When Ag0.57Bi0.43S0.93 (Fm-3m, α, cubic, quenched solid solution, 57 mol% Ag2S) is measured, the unit cell is a = 5.7 Å.
When SmCl3(H2O)6 is measured, the unit cell is a = 9.6 Å, b = 6.61 Å, c = 8 Å.
When Gd2Ge2Se7 (hexagonal) is measured, the unit cell is a = 6.79 Å, c = 12.61 Å.
When P6N6Cl12 (cyclic hexamer, triclinic) is measured, the unit cell is a = 10.6 Å, b = 10.7 Å, c = 11.4 Å.